{"formula": "In2Te3 (385 K)", "source": "experimental", "density [g/cm³]": 5.883}
{"formula": "Au0.572Ag0.232Cu0.196", "source": "experimental", "density [g/cm³]": 15.6}
{"formula": "Nd3Ga5SiO14 (P321, Ca3Ga2Ge4O14 type, calculated from X-ray cell)", "source": "experimental", "density [g/cm³]": 6.0127}
{"formula": "UO2 (288 to 298 K)", "source": "experimental", "density [g/cm³]": 10.9}
{"formula": "GaP (3.6e+17 carriers per cm³, S-doped n-type, before deformation)", "source": "experimental", "density [g/cm³]": 4.127}
{"formula": "TiC (Fm-3m, NaCl (B1) type, theoretical density, 298 K)", "source": "experimental", "density [g/cm³]": 4.944}
{"formula": "Os2B3 (hexagonal, theoretical density from lattice)", "source": "experimental", "density [g/cm³]": 14.48}
{"formula": "Ca3Fe2(SiO4)3 (andradite)", "source": "experimental", "density [g/cm³]": 3.84}
{"formula": "Ar (solid, solid, below 84 K)", "source": "experimental", "density [g/cm³]": 1.8}
{"formula": "ZrB2 (theoretical (full) density)", "source": "experimental", "density [g/cm³]": 6.09}
{"formula": "Nb2Al", "source": "experimental", "density [g/cm³]": 6.895}
{"formula": "Fe (Im-3m, bcc)", "source": "experimental", "density [g/cm³]": 7.87}
{"formula": "Al6Si2O13 (ceramic, mullite)", "source": "experimental", "density [g/cm³]": 3.15}
{"formula": "NiAs2 (pararammelsbergite)", "source": "experimental", "density [g/cm³]": 7.25}
{"formula": "Yb2Pd3Ge5 (Ibam, powder, U2Co3Si5 type, X-ray density, 298 K)", "source": "experimental", "density [g/cm³]": 9.23}
{"formula": "PrAs (Fm-3m, NaCl type)", "source": "experimental", "density [g/cm³]": 6.606}
{"formula": "Al2SiO5 (Pnnm, andalusite)", "source": "experimental", "density [g/cm³]": 3.1426}
{"formula": "V2O3 (karelianite, rhombohedral)", "source": "experimental", "density [g/cm³]": 5.0216}
{"formula": "Ce3Co0.5SnS7 (hexagonal, calculated from lattice parameters)", "source": "experimental", "density [g/cm³]": 4.913}
{"formula": "MgO (NaCl type)", "source": "experimental", "density [g/cm³]": 3.58}
{"formula": "TaC (X-ray (theoretical) density)", "source": "experimental", "density [g/cm³]": 14.53}
{"formula": "NaPd3Sn2 (P6/mmm, CeCo3B2 type, directly measured, not X-ray density)", "source": "experimental", "density [g/cm³]": 7.8}
{"formula": "Bi0.95Eu0.05FeO3 (ceramic, X-ray density, nominal composition, minor impurity phases present)", "source": "experimental", "density [g/cm³]": 8.367}
{"formula": "ZrN (ceramic, true specific gravity)", "source": "experimental", "density [g/cm³]": 7}
{"formula": "Ca3Fe2Si3O12 (andradite, garnet, 96 mol% andradite, 298 K)", "source": "experimental", "density [g/cm³]": 3.836}
{"formula": "BeAl2O4 (chrysoberyl, synthetic alexandrite cat's-eye)", "source": "experimental", "density [g/cm³]": 3.72}
{"formula": "Cu (used for low-temperature heat capacity)", "source": "experimental", "density [g/cm³]": 9.018}
{"formula": "GaAs (F-43m, zincblende, 300 K)", "source": "experimental", "density [g/cm³]": 5.32}
{"formula": "HfMo0.5NbTiV0.5 (bcc)", "source": "experimental", "density [g/cm³]": 9}
{"formula": "Ti (polycrystal, α' martensite (hexagonal), commercially pure, as-cast)", "source": "experimental", "density [g/cm³]": 4.5}
{"formula": "Ga2S", "source": "experimental", "density [g/cm³]": 4.22}
{"formula": "Au0.9705Ni0.0295 (296.5 K)", "source": "experimental", "density [g/cm³]": 19.06}